{"formula": "CuHfSi2 (P4/nmm, AsCuSiZr type, for Hf-Si)", "source": "measured", "bond length [Å]": 2.71}
{"formula": "Am (to 6 neighbours in same close-packed layer, for Am-Am, 298 K)", "source": "measured", "bond length [Å]": 3.468}
{"formula": "Ca5(PO4)3Cl (P63/m, chlorapatite, Ca2 site, for Ca-Cl)", "source": "measured", "bond length [Å]": 2.801}
{"formula": "V2O3 (R-3c, corundum type, for V-O)", "source": "measured", "bond length [Å]": 2.05}
{"formula": "CaBe2P2O8 (P21/c, hurlbutite, Ca-O3, for Ca-O)", "source": "measured", "bond length [Å]": 2.46}
{"formula": "ZnMoO4(H2O)2 (P21, mean, for Mo-O)", "source": "measured", "bond length [Å]": 1.766}
{"formula": "(TaSe4)2I (I422, tetragonal, within Se2 pair, for Se-Se)", "source": "measured", "bond length [Å]": 2.401}
{"formula": "Li5(Li0.41Mn0.59N)3 (ordered defect variant of Li3N type, mixed Li/Mn chain site to N, for Mn-N)", "source": "measured", "bond length [Å]": 1.909}
{"formula": "Cu3Bi(SeO3)2O2Cl (Pmmn, francisite, for Se-O)", "source": "measured", "bond length [Å]": 1.7}
{"formula": "KH (Fm-3m, NaCl type (B1), for K-H)", "source": "measured", "bond length [Å]": 2.856}
{"formula": "Al2SiO5 (Pnnm, andalusite, mean over six-coordinated Al1 site, for Al-O)", "source": "measured", "bond length [Å]": 1.935}
{"formula": "Fe (γ, for Fe-Fe)", "source": "measured", "bond length [Å]": 2.58}
{"formula": "(UO)2ErS3 (I4/mmm, for U-O)", "source": "measured", "bond length [Å]": 2.2984}
{"formula": "CaMgSi2O6 (C2/c, diopside, to O3 site, longer bond, for Ca-O)", "source": "measured", "bond length [Å]": 2.746}
{"formula": "Ag2SO3 (P21/c, for Ag-S)", "source": "measured", "bond length [Å]": 2.47}
{"formula": "YBa2Cu3O6.91 (Pmmm, orthorhombic, Cu(2)-O(3), in CuO2 sheet along a, for Cu-O)", "source": "measured", "bond length [Å]": 1.927}
{"formula": "Sn (Fd-3m, diamond structure, normal conditions, from measured lattice constant, for Sn-Sn)", "source": "measured", "bond length [Å]": 2.81}
{"formula": "NaNH4SO4(H2O)2 (P212121, lecontite, phase I, Na-O(5'), shortest Na-O, for Na-O, 298 K)", "source": "measured", "bond length [Å]": 2.341}
{"formula": "K2Te (Fm-3m, fluorite type, for K-Te)", "source": "measured", "bond length [Å]": 3.54}
{"formula": "CaFe2P2 (I4/mmm, ThCr2Si2 type, for Ca-P)", "source": "measured", "bond length [Å]": 3.04}
{"formula": "K (for K-K, 5 K)", "source": "measured", "bond length [Å]": 4.525}
{"formula": "BaFe12O19 (P63/mmc, magnetoplumbite, tetrahedral Fe(3)-O(2), for Fe-O)", "source": "measured", "bond length [Å]": 1.897}
{"formula": "RhSb3 (Im-3, skutterudite, shorter edge of rectangular anion ring, for Sb-Sb, 298 K)", "source": "measured", "bond length [Å]": 2.8}
{"formula": "LaC2 (I4/mmm, CaC2 type, C2 dumbbell, for C-C)", "source": "measured", "bond length [Å]": 1.275}